Measured properties

Si (Fd-3m, cubic diamond, to beta-Sn) by measurement -> transition pressure 11.7 GPa
O2 (δ, to ε phase, approximate, 200 K) by measurement -> transition pressure 10 GPa
CeVO4 (I41/amd, polycrystal, zircon, to monazite, approximate onset, phases coexist 3.9 to 4.9 GPa) by measurement -> transition pressure 4 GPa
P (R-3m, A7 (P-II), to simple cubic (P-III)) by measurement -> transition pressure 10 GPa
FeTiO3 (ilmenite, to perovskite, 773 K) by measurement -> transition pressure 15.1 GPa
CaMg(CO3)2 (R-3, dolomite, to dolomite-II (calcite-III related), approximate) by measurement -> transition pressure 20 GPa
H2O (ice I, to ice III, 223.15 K) by measurement -> transition pressure 0.2161 GPa
Tb2O3 (Ia-3, C-type, to B-type monoclinic, on compression) by measurement -> transition pressure 7 GPa
TmSe0.32Te0.68 (semiconductor to metallic state, continuous valence transition) by measurement -> transition pressure 1.5 GPa
NH4NO3 (III, to phase II, 338 K) by measurement -> transition pressure 0.0785 GPa
KI (Fm-3m, rocksalt (B1), to CsCl (B2) structure, 298 K) by measurement -> transition pressure 1.88 GPa
Fe2O3 (R-3c, hematite, to Aba2 structure, on compression of hematite, 298 K) by measurement -> transition pressure 67 GPa
I (to fcc, 300 K) by measurement -> transition pressure 55 GPa
Ge (to Ge-II, 300 K) by measurement -> transition pressure 10.6 GPa
C70 (C70 fullerene, to amorphous phase, reversible, approximate) by measurement -> transition pressure 15 GPa
Zr0.904Y0.192O2.096 (cubic, onset under shock loading, to unidentified high-pressure phase, along [100]) by measurement -> transition pressure 53 GPa